{"formula": "CrF3(H2O)9", "source": "measured", "unit cell": "a = 10.837 Å, c = 8.157 Å"}
{"formula": "NaB5O6(OH)4(H2O)3 (β)", "source": "measured", "unit cell": "a = 11.097 Å, b = 16.435 Å, c = 13.786 Å"}
{"formula": "Ni24.75Co24.75Fe24.75Cr24.75Pd1 (Fm-3m, fcc, 298 K)", "source": "measured", "unit cell": "a = 3.577 Å"}
{"formula": "Al0.04Ga0.96Sb (single phase, zone cast ingot)", "source": "measured", "unit cell": "a = 6.101 Å"}
{"formula": "In2S3 (film, cubic, Sn-doped, Sn:In 0.25% in spray solution, 298 K)", "source": "measured", "unit cell": "a = 10.707 Å"}
{"formula": "FeCl2 (R-3m, powder, CdCl2 type)", "source": "measured", "unit cell": "a = 3.58 Å, c = 17.55 Å"}
{"formula": "Re0.70Os0.30 (P63/mmc, A3 (hcp))", "source": "measured", "unit cell": "a = 2.75 Å, c = 4.41 Å"}
{"formula": "Fe2Al3(AlSi5O18) (indialite, beryl type)", "source": "measured", "unit cell": "a = 9.86 Å, c = 9.285 Å"}
{"formula": "NiO (cubic, slightly oxygen-rich, Ni-deficient)", "source": "measured", "unit cell": "a = 4.2 Å"}
{"formula": "AlDy2Ge6 (Ce2CuGe6 type)", "source": "measured", "unit cell": "a = 4.144 Å, b = 3.992 Å, c = 20.576 Å"}
{"formula": "NaAl11O17 (P63/mmc, β-alumina)", "source": "measured", "unit cell": "a = 5.595 Å, c = 22.49 Å"}
{"formula": "PbSO4 (anglesite, barite type)", "source": "measured", "unit cell": "a = 8.48 Å, b = 5.398 Å, c = 6.958 Å"}
{"formula": "Cr7C3 (orthorhombic)", "source": "measured", "unit cell": "a = 7.014 Å, b = 12.153 Å, c = 4.532 Å"}
{"formula": "Rb2In4O7 (P-31m)", "source": "measured", "unit cell": "a = 5.62 Å, c = 7.35 Å"}
{"formula": "Mn15Si26 (tI164 chimney-ladder)", "source": "measured", "unit cell": "a = 5.531 Å, c = 65.311 Å"}
{"formula": "HfSiO4 (I41/amd, hafnon (zircon type), synthetic)", "source": "measured", "unit cell": "a = 6.572 Å, c = 5.963 Å"}
{"formula": "Pb5Cr3F19 (I4cm)", "source": "measured", "unit cell": "a = 14.384 Å, c = 7.408 Å"}
{"formula": "KGd(WO4)2 (monoclinic)", "source": "measured", "unit cell": "a = 8.1 Å, b = 10.35 Å, c = 7.55 Å"}
{"formula": "V3O5 (monoclinic)", "source": "measured", "unit cell": "a = 10.01 Å, b = 5.04 Å, c = 9.86 Å"}
{"formula": "K1.24Lu3Nb6Cl15O6 (Pn-3, 293 K)", "source": "measured", "unit cell": "a = 13.877 Å"}
{"formula": "Ta5Si3 (T1, tetragonal)", "source": "measured", "unit cell": "c = 5.06 Å"}
{"formula": "YOF (R-3m, powder, rhombohedral, hexagonal axes)", "source": "measured", "unit cell": "a = 3.797 Å, c = 18.89 Å"}
{"formula": "NaPaF6 (tetragonal)", "source": "measured", "unit cell": "a = 5.35 Å, c = 3.98 Å"}
{"formula": "Ti (Im-3m, bcc, 1155.65 K)", "source": "measured", "unit cell": "a = 3.31 Å"}
{"formula": "Cs2Sn2Se6 (triclinic)", "source": "measured", "unit cell": "a = 7.129 Å, b = 7.285 Å, c = 7.965 Å"}
{"formula": "ErCo1.1Sn3.6 (cubic, approximate composition)", "source": "measured", "unit cell": "a = 13.528 Å"}
{"formula": "Sr1.93Mg0.02Eu0.05Si5N8 (powder)", "source": "measured", "unit cell": "a = 5.707 Å, b = 6.803 Å, c = 9.326 Å"}
{"formula": "V3Ni2 (dodecagonal quasicrystal, period along twelvefold axis)", "source": "measured", "unit cell": "c = 4.5 Å"}
{"formula": "Ag3.99Ba6Sn4.00S16 (cubic)", "source": "measured", "unit cell": "a = 14.748 Å"}
{"formula": "NaHo(MoO4)2 (I41/a, scheelite)", "source": "measured", "unit cell": "a = 5.197 Å, c = 11.298 Å"}
{"formula": "Ca2Al4Si4O15(OH)2(H2O)4 (partheite)", "source": "measured", "unit cell": "a = 21.555 Å, b = 8.761 Å, c = 9.304 Å"}
{"formula": "GaAs0.1Sb0.9 (homogeneously melted and annealed)", "source": "measured", "unit cell": "a = 6.05 Å"}